{"formula": "Te (0 K)", "source": "lab-measured", "cohesive energy [kJ/mol]": 215}
{"formula": "S (atomisation enthalpy at 298 K, from standard state, 298 K)", "source": "lab-measured", "cohesive energy [kJ/mol]": 276.98}
{"formula": "Cr (heat of atomization)", "source": "lab-measured", "cohesive energy [kJ/mol]": 397}
{"formula": "Rb (enthalpy of formation of gaseous atoms at 298 K, 298 K)", "source": "lab-measured", "cohesive energy [kJ/mol]": 86}
{"formula": "Xe (solid, approximate, latent heat of melting plus vaporization)", "source": "lab-measured", "cohesive energy [kJ/mol]": 14.9}
{"formula": "SiO2 (atomization enthalpy from thermochemical formation enthalpies)", "source": "lab-measured", "cohesive energy [kJ/mol]": 1861.3}
{"formula": "Cu (standard enthalpy of atomization)", "source": "lab-measured", "cohesive energy [kJ/mol]": 341}
{"formula": "Os (enthalpy of atomization at 298 K, 298 K)", "source": "lab-measured", "cohesive energy [kJ/mol]": 787}
{"formula": "Mg (standard enthalpy of atomisation, 298 K)", "source": "lab-measured", "cohesive energy [kJ/mol]": 146}
{"formula": "Ti (enthalpy of atomization at 298 K, 298 K)", "source": "lab-measured", "cohesive energy [kJ/mol]": 471}
{"formula": "Mg (sublimation energy at 25 C, 298 K)", "source": "lab-measured", "cohesive energy [kJ/mol]": 150}
{"formula": "Sm (enthalpy of atomisation at 298 K, 298 K)", "source": "lab-measured", "cohesive energy [kJ/mol]": 206.7}
{"formula": "Au (Fm-3m, fcc, standard enthalpy of atomisation)", "source": "lab-measured", "cohesive energy [kJ/mol]": 354.4}
{"formula": "W", "source": "lab-measured", "cohesive energy [kJ/mol]": 840}
{"formula": "As", "source": "lab-measured", "cohesive energy [kJ/mol]": 302.5}
{"formula": "K (atomisation enthalpy)", "source": "lab-measured", "cohesive energy [kJ/mol]": 89}
{"formula": "Ba (sublimation enthalpy at 298 K, 298 K)", "source": "lab-measured", "cohesive energy [kJ/mol]": 182}
{"formula": "Ni (standard enthalpy of atomization, 298 K)", "source": "lab-measured", "cohesive energy [kJ/mol]": 431}
{"formula": "Zr (enthalpy of sublimation at 25 C, 298 K)", "source": "lab-measured", "cohesive energy [kJ/mol]": 612.1}
{"formula": "P4O6 (298 K)", "source": "lab-measured", "cohesive energy [kJ/mol]": 4393.7}
{"formula": "P (white, enthalpy of atomization at 298 K, 298 K)", "source": "lab-measured", "cohesive energy [kJ/mol]": 314.6}
{"formula": "CrO3 (standard enthalpy of atomisation at 298 K, 298 K)", "source": "lab-measured", "cohesive energy [kJ/mol]": 1733.6}
{"formula": "Am (standard enthalpy of atomization)", "source": "lab-measured", "cohesive energy [kJ/mol]": 284}
{"formula": "Li (standard enthalpy of atomisation)", "source": "lab-measured", "cohesive energy [kJ/mol]": 161.5}